Values from experiment

Q: What Vickers hardness has been measured for Pd (Fm-3m, fcc, 99.99% pure, vacuum annealed 3 h at 1570 K, 1273 K)?
A: 9 kgf/mm².

Task: give the experimental result for Si3N4 (P31c, (001) face, α, HV 0.300).
Answer: Vickers hardness 2200 kgf/mm²

Q: What Vickers hardness has been measured for ZrC (100 g load, 298 K)?
A: 2600 kgf/mm².

Task: give the experimental result for ThC2 (microhardness, HV 0.05 load).
Answer: Vickers hardness 600 kgf/mm²

Q: What Vickers hardness has been measured for CaCO3 (calcite, approximate, rounded value)?
A: 100 kgf/mm².

Task: give the experimental result for WC.
Answer: Vickers hardness 1750 kgf/mm²

Task: give the experimental result for NaCl (halite, polished section, 10 um indent diagonal).
Answer: Vickers hardness 35 kgf/mm²

Task: give the experimental result for CoCrFeNi (polycrystal, mechanically alloyed and spark plasma sintered, 298 K).
Answer: Vickers hardness 570 kgf/mm²

Task: give the experimental result for GdB6.
Answer: Vickers hardness 2340 kgf/mm²

Q: What Vickers hardness has been measured for W2C (hexagonal)?
A: 3000 kgf/mm².

Q: What Vickers hardness has been measured for Cu24Co76 (polycrystal, fcc, as-electrodeposited, nanocrystalline supersaturated solid solution)?
A: 471 kgf/mm².

Task: give the experimental result for Pt0.848Ir0.152 (15 wt% Ir).
Answer: Vickers hardness 160 kgf/mm²

Task: give the experimental result for TiB2 (CVD coating material, average of literature values).
Answer: Vickers hardness 3300 kgf/mm²

Q: What Vickers hardness has been measured for CaCO3 (R-3c, calcite)?
A: 130 kgf/mm².

Q: What Vickers hardness has been measured for W2C (microhardness, load-dependent, approximate guide value)?
A: 3000 kgf/mm².

Q: What Vickers hardness has been measured for MoS2 (molybdenite, natural mineral, mean, perpendicular to cleavage)?
A: 17 kgf/mm².

Q: What Vickers hardness has been measured for B4C (ceramic, microhardness, fused or hot-pressed)?
A: 3700 kgf/mm².

Task: give the experimental result for Th (polycrystal, wrought and annealed, ~99.95% pure).
Answer: Vickers hardness 38 kgf/mm²

Q: What Vickers hardness has been measured for Fe2Al5 (approximate value, HV0.5 load)?
A: 1000 kgf/mm².

Task: give the experimental result for Pd (film, surface coating).
Answer: Vickers hardness 300 kgf/mm²

Q: What Vickers hardness has been measured for Cr7C3?
A: 2100 kgf/mm².

Q: What Vickers hardness has been measured for Nb70Mo10Si20 (amorphous, melt-quenched ribbon, 100 g load)?
A: 870 kgf/mm².

Q: What Vickers hardness has been measured for Cu10Bi12S23 (C2/m, cuprobismutite, 100 g load)?
A: 159 kgf/mm².

Task: give the experimental result for Fe0.9582Rh0.0418 (411 K).
Answer: Vickers hardness 113 kgf/mm²

Task: give the experimental result for AuAgTe4 (sylvanite, mean, range 102-203, natural mineral).
Answer: Vickers hardness 144 kgf/mm²

Q: What Vickers hardness has been measured for CuCoFeNi?
A: 157.3 kgf/mm².

Q: What Vickers hardness has been measured for Ti0.9315In0.0685 (P63/mmc, polycrystal, alpha, 15 wt% In, large scatter)?
A: 303.2 kgf/mm².

Task: give the experimental result for Ni3Al (HV0.01).
Answer: Vickers hardness 325 kgf/mm²

Task: give the experimental result for W (polycrystal, annealed, 99.5 wt% W).
Answer: Vickers hardness 360 kgf/mm²

Q: What Vickers hardness has been measured for Bi4(SiO4)3 ((100) face)?
A: 593 kgf/mm².

Q: What Vickers hardness has been measured for PbTe (Fm-3m, NaCl type)?
A: 46 kgf/mm².

Q: What Vickers hardness has been measured for ZrC (Fm-3m, NaCl type)?
A: 2840 kgf/mm².